Q: What formation enthalpy has been measured for HgF2 (298 K)?
A: -105 kcal/mol.

Task: give the experimental result for CuO.
Answer: formation enthalpy -37.16 kcal/mol

Q: What formation enthalpy has been measured for Na2CO3(H2O)7 (orthorhombic)?
A: -765.1 kcal/mol.

Q: What formation enthalpy has been measured for Sm2O3 (298 K)?
A: -433.9 kcal/mol.

Task: give the experimental result for Na2B4O7(H2O)10 (borax).
Answer: formation enthalpy -1501.9 kcal/mol

Task: give the experimental result for SrO (298 K).
Answer: formation enthalpy -140.5 kcal/mol

Task: give the experimental result for Hg2Cl2 (298 K).
Answer: formation enthalpy -63.13 kcal/mol

Task: give the experimental result for Cu5FeS4 (298 K).
Answer: formation enthalpy -90.9 kcal/mol

Task: give the experimental result for N2H5Cl(HCl) (solid, 298 K).
Answer: formation enthalpy -87.8 kcal/mol

Task: give the experimental result for MgBr2.
Answer: formation enthalpy -121.7 kcal/mol

Task: give the experimental result for Ca(ClO4)2(H2O)4 (298 K).
Answer: formation enthalpy -465.8 kcal/mol

Task: give the experimental result for FeSi2 (β-lebanite, 298 K).
Answer: formation enthalpy -19.4 kcal/mol

Task: give the experimental result for BaCl2.
Answer: formation enthalpy -207.55 kcal/mol

Q: What formation enthalpy has been measured for FeS2 (Pnnm, marcasite, 298 K)?
A: -37 kcal/mol.

Task: give the experimental result for SbI3 (R-3, BiI3 type, 298 K).
Answer: formation enthalpy -23 kcal/mol

Task: give the experimental result for PtBr4.
Answer: formation enthalpy -42.4 kcal/mol